Measurements on PrO2 (298 K) yield a formation enthalpy of -974.9 kJ/mol.

Measurements on UN1.674 (298 K) yield a formation enthalpy of -390.8 kJ/mol.

Measurements on H3PO4 yield a formation enthalpy of -1282 kJ/mol.

By experiment, one obtains for Cr5Si3 a formation enthalpy of -270 kJ/mol.

By experiment, one obtains for Mg2Ga (referred to solid Mg and solid Ga) a formation enthalpy of -35.1 kJ/mol.

Measurements on KAlSi3O8 (C2/m, sanidine, 298 K) yield a formation enthalpy of -3951 kJ/mol.

Measurements on ZrS2 (trigonal) yield a formation enthalpy of -569 kJ/mol.

By experiment, one obtains for CsBr (Pm-3m, CsCl type, 298 K) a formation enthalpy of -408.8 kJ/mol.

By experiment, one obtains for HAuCl4(H2O)4 (298 K) a formation enthalpy of -1493 kJ/mol.

By experiment, one obtains for CuO (291 K) a formation enthalpy of -146 kJ/mol.

Measurements on Be3N2 (298 K) yield a formation enthalpy of -589.9 kJ/mol.

Measurements on La(IO3)3 (298.15 K) yield a formation enthalpy of -1397 kJ/mol.